Experimental results

LiNbO3 (R3c, at 633 nm, r42, clamped) | lab-measured | Pockels coefficient 28 pm/V
HIO3 (at 633 nm, α, r41, clamped) | lab-measured | Pockels coefficient 2.3 pm/V